Experimental results

In the laboratory, Fe3C (orthorhombic) shows a linear thermal expansion coefficient of 4.6 10⁻⁶/K.

According to lab measurements, Pt (293 to 813 K) has a linear thermal expansion coefficient of 9.7 10⁻⁶/K.

In the laboratory, FeTiO3 (R-3, ilmenite, along a, 297 to 1323 K) shows a linear thermal expansion coefficient of 10.1 10⁻⁶/K.

According to lab measurements, AlN (ceramic, mean up to the stated temperature) has a linear thermal expansion coefficient of 5.5 10⁻⁶/K.

According to lab measurements, GaN (P63mc, wurtzite, along a, 300 to 350 K) has a linear thermal expansion coefficient of 3.1 10⁻⁶/K.

According to lab measurements, Al2TiO5 (pseudobrookite, Cmcm setting, along a, 293 to 793 K) has a linear thermal expansion coefficient of -2.9 10⁻⁶/K.

In the laboratory, SrB6 (293 to 1073 K) shows a linear thermal expansion coefficient of 6.7 10⁻⁶/K.

According to lab measurements, MgF2 (in the basal plane, 300 K) has a linear thermal expansion coefficient of 9.44 10⁻⁶/K.

In the laboratory, LiAlSi4O10 (β-spodumene solid solution, 298 to 1273 K) shows a linear thermal expansion coefficient of 0.3 10⁻⁶/K.

In the laboratory, AgCl (300 K) shows a linear thermal expansion coefficient of 31 10⁻⁶/K.

In the laboratory, UN (298 to 473 K) shows a linear thermal expansion coefficient of 8.5 10⁻⁶/K.

According to lab measurements, Mn3Ag0.8Co0.2N (Pm-3m, polycrystal, antiperovskite, negative expansion near magnetic transition, 260 to 300 K) has a linear thermal expansion coefficient of -3.92 10⁻⁶/K.

In the laboratory, Cr2N (approximate value, 294 to 477 K) shows a linear thermal expansion coefficient of 5.9 10⁻⁶/K.

In the laboratory, Cu (fcc, 293 to 573 K) shows a linear thermal expansion coefficient of 17.7 10⁻⁶/K.

According to lab measurements, SiO2 (amorphous, glass, 200 K) has a linear thermal expansion coefficient of -0.13 10⁻⁶/K.

According to lab measurements, C (graphite, 293 K) has a linear thermal expansion coefficient of 8 10⁻⁶/K.

In the laboratory, TiSi2 (film, 293 to 673 K) shows a linear thermal expansion coefficient of 14.5 10⁻⁶/K.

According to lab measurements, RbBr (200 to 300 K) has a linear thermal expansion coefficient of 34.7 10⁻⁶/K.

In the laboratory, Ni (fcc) shows a linear thermal expansion coefficient of 13.4 10⁻⁶/K.

In the laboratory, RbI (Fm-3m, NaCl type) shows a linear thermal expansion coefficient of 40.7 10⁻⁶/K.

In the laboratory, Au0.755Ag0.245 (303 to 348 K) shows a linear thermal expansion coefficient of 15.3 10⁻⁶/K.

In the laboratory, Mg (polycrystal, extruded, 99.9% purity) shows a linear thermal expansion coefficient of 28.02 10⁻⁶/K.

According to lab measurements, RbI (Fm-3m, NaCl type) has a linear thermal expansion coefficient of 43 10⁻⁶/K.

In the laboratory, YBaCo2O5 (double perovskite, oxygen content 5+delta) shows a linear thermal expansion coefficient of 16.3 10⁻⁶/K.